Experimental results

CdTe (film, undoped, sputtered) | lab-measured | optical gap 1.5 eV
CuGaSe2 (film, Se-deficient sputtered film, surface Se/Cu = 1.06, optical transmittance and reflectance) | lab-measured | optical gap 1.61 eV
B (R-3m, α-rhombohedral, E parallel to c, along c) | lab-measured | optical gap 1.97 eV
Zn2In2S5 (hexagonal, three-packet polytype) | lab-measured | optical gap 2.7 eV
Ag2In2SiSe6 (100 K) | lab-measured | optical gap 1.76 eV
CdS (film, not annealed) | lab-measured | optical gap 2.47 eV
Si0.42Ge0.58 (amorphous, film, hydrogenated alloy (a-Si1-xGex:H), optical absorption) | lab-measured | optical gap 1.25 eV
Ge20Sb10Se70 (amorphous) | lab-measured | optical gap 1.77 eV
SnO2 (P42/mnm, film, rutile, undoped, direct Tauc plot, sol-gel nanocrystalline film, UV-visible Tauc plot) | lab-measured | optical gap 3.92 eV
Si0.82Ge0.18 (amorphous, film, hydrogenated (a-SiGe:H), glow-discharge film) | lab-measured | optical gap 1.56 eV
GaAs (optical, 300 K) | lab-measured | optical gap 1.43 eV
Ga2O3 (film, direct, printed 2D film about 4.1 nm thick, optical absorption) | lab-measured | optical gap 4.8 eV
SbSBr (E parallel to c, along c, 298 K) | lab-measured | optical gap 2.2 eV
V2O5 (film, spray pyrolysis, highest substrate temperature) | lab-measured | optical gap 2.22 eV
As2S3 (crystalline, absorption energy) | lab-measured | optical gap 2.6 eV
CdO (film, sputtered film, absorption edge not sharp, optical transmittance, 298 K) | lab-measured | optical gap 2.5 eV
Y0.3Hf0.85O2.15 (cubic, approximate, d-state gap, 15 mol% Y2O3, ellipsometry and optical transmission) | lab-measured | optical gap 5.8 eV
Ge2Sb2Te5 (amorphous, film, optical transmission) | lab-measured | optical gap 0.61 eV
In2O3 (film, direct allowed, 74.3 nm thick, annealed at 400 C, Tauc plot) | lab-measured | optical gap 3.62 eV
TiO2 (P42/mnm, rutile) | lab-measured | optical gap 3.1 eV
Cu3BiS3 (amorphous, film, direct allowed, as-deposited, optical absorption Tauc plot) | lab-measured | optical gap 1.79 eV
SnS2 (film, direct, chemical bath deposited) | lab-measured | optical gap 2.4 eV
ZnS (approximate optical threshold, optical absorption, 298 K) | lab-measured | optical gap 3.6 eV
CuGaO2 (film, delafossite) | lab-measured | optical gap 3.6 eV